Measured properties

composition & method & heat of fusion [kJ/mol] \\
\hline
Au (fcc) & experiment & 12.68 \\
ScCl3 & experiment & 67.4 \\
Na2SO4 & experiment & 23.6 \\
Sn & experiment & 7.07 \\
CrF2 & experiment & 34 \\
Be & experiment & 8 \\
Ne (solid, at triple point) & experiment & 0.335 \\
HF (solid, at the melting point) & experiment & 4.6 \\
Ba (Im-3m, bcc) & experiment & 7.12 \\
TaCl5 & experiment & 35 \\
Zn (hcp) & experiment & 7.23 \\
Ni & experiment & 18.07 \\
Al2O3 (R-3c, sapphire) & experiment & 108.9 \\
Cu & experiment & 13.2 \\
NaOH (cubic) & experiment & 6.36 \\
Rb & experiment & 2.19 \\
CaMgSi2O6 (diopside) & experiment & 137.7 \\
UO2 & experiment & 76.15 \\
Li4SiO4 (monoclinic) & experiment & 30.96 \\
VO2 & experiment & 56.9 \\
NaClO3 & experiment & 21.3 \\
Pb & experiment & 5.021 \\
CaSO4 & experiment & 28 \\
COF2 & experiment & 6.707 \\
CrCl2 & experiment & 32.2 \\
Te & experiment & 17.86 \\
Eu & experiment & 9.23 \\
GaCl3 & experiment & 11 \\
NaCl & experiment & 28.86 \\
KBr & experiment & 25.54 \\
YF3 & experiment & 27.99 \\
NiS & experiment & 30.1 \\